CoMn2O4 (tetragonal spinel) by measurement -> unit cell c = 9.25 Å
TbCo2.4Ga0.6 (P63/mmc, CeNi3 type) by measurement -> unit cell a = 5.094 Å, c = 16.33 Å
Nb2O5 (α) by measurement -> unit cell a = 20.39 Å, b = 3.82 Å, c = 19.47 Å
Cs (Im-3m, bcc) by measurement -> unit cell a = 6.079 Å
BaTiGe3O9 (hexagonal, benitoite-like superstructure, quenched, Z = 6, 298 K) by measurement -> unit cell a = 11.73 Å, c = 10.02 Å
LaGaO3 (298 K) by measurement -> unit cell a = 5.485 Å, b = 5.521 Å, c = 7.771 Å
Ca5Ga2As6 (experimental lattice constants) by measurement -> unit cell a = 13.224 Å, b = 11.357 Å, c = 4.138 Å
NH4H2PO4 (I-42d, I (tetragonal), 298 K) by measurement -> unit cell a = 7.5 Å, c = 7.549 Å
Pb3Ce(PO4)3 (I-43d, powder, eulytite) by measurement -> unit cell a = 10.347 Å
Cu6SnMoS8 (hemusite) by measurement -> unit cell a = 10.82 Å
LiFePO4 (powder, olivine) by measurement -> unit cell c = 4.693 Å
CrAs (MnP type) by measurement -> unit cell a = 5.65 Å, b = 3.463 Å, c = 6.205 Å
CrCl3 (monoclinic, pseudo-hexagonal cell) by measurement -> unit cell a = 5.959 Å, c = 17.394 Å
Cu20Sn6 (ζ, hP26) by measurement -> unit cell a = 7.33 Å
Eu3Sb4S9 by measurement -> unit cell a = 16.495 Å, b = 23.843 Å, c = 4.031 Å
Sr3AlAs3 (orthorhombic, 200 K) by measurement -> unit cell a = 19.149 Å, b = 6.565 Å, c = 12.687 Å